Laboratory data

Ta (clean surface) by measurement -> work function 4.1 eV